Values from experiment

compound & method & static permittivity \\
\hline
BaTiO3 (film, RF sputtered on Si) & experiment & 300 \\
PbSn0.28Ti0.52Mg0.0667Nb0.1333O3 (ceramic) & experiment & 1100 \\
BaV2O6 (ceramic, orthorhombic, microwave frequency, sintered at 550 °C) & experiment & 11.2 \\
CdTe (approximate, 298 K) & experiment & 11 \\
SiO2 (amorphous, at 60 Hz) & experiment & 4 \\
Ba2Ti9O20 (ceramic, approximate value, microwave frequency, nearly bulk density) & experiment & 40 \\
ZnO (298 K) & experiment & 8.8 \\
Ca0.4Li0.15Nd0.25La0.1TiO3 (ceramic, at microwave (GHz) frequency) & experiment & 117 \\
S (rhombic, at 1 kHz, along [100], 298 K) & experiment & 3.8 \\
Al2O3 (sapphire, microwave, one of two anisotropic values) & experiment & 9.4 \\
CaCO3 (aragonite, at 400 MHz, along b) & experiment & 7.7 \\
YGdBaCuO5 (ceramic, at 10.9 GHz) & experiment & 14 \\
B4NH (film, at 10 kHz, CVD membrane grown at 470 C, NH3/B2H6 flow ratio 0.76, approximate composition) & experiment & 7 \\
LaSrGaO4 ((100) face, at 18 GHz) & experiment & 21.3 \\
K0.5Na0.5NbO3 (ceramic) & experiment & 430 \\
BaTi2O5 (ceramic, at 1 MHz, 293 K) & experiment & 200 \\